Task: give the experimental result for TiN.
Answer: superconducting temperature 4.8 K